Laboratory data

Experiments find that LiIO3 (point group 6) has an elastic constant C33 of 56.7 GPa.

Experiments find that Te (trigonal, constant electric field) has an elastic constant C33 of 72.2 GPa.

Experiments find that Y (hexagonal, 400 K) has an elastic constant C33 of 76.4 GPa.

Experiment gives BaTiO3 (constant field) an elastic constant C33 of 162 GPa.

Experiment gives CaCO3 (R-3c, calcite, 298 K) an elastic constant C33 of 85.68 GPa.

Experiments find that H2O (ice (hexagonal)) has an elastic constant C33 of 14.7 GPa.

Experiment gives GdAlO3 (orthorhombic perovskite, orthorhombic axes, Pbnm setting) an elastic constant C33 of 343 GPa.

Experiments find that (NH4)2BeF4 (260 K) has an elastic constant C33 of 32.8 GPa.